composition, source, Curie temperature [K]
"FeV2O4 (polycrystal, spinel, approximate; ferrimagnetic transition, coincides with tetragonal-to-orthorhombic transition)", experimental, 110
Er (to conical ferromagnetic phase), experimental, 19.6
Y(Co0.86Al0.14)2, experimental, 15
Ni0.8919Zn0.1081, experimental, 430
"FePd3 (Pm-3m, Cu3Au type, ordered state)", experimental, 529
Dy (orthorhombic), experimental, 85
SmCo4B (P6/mmm), experimental, 516
Y2Fe17C2.2, experimental, 660
GdCo5, experimental, 1030
"Mn0.035Ge0.965 (film, epitaxial single-crystal film, highest value reported)", experimental, 116
Cu2MnSn, experimental, 528
"(Bi0.9La0.1)2NiMnO6 (double perovskite, bulk, approximate)", experimental, 140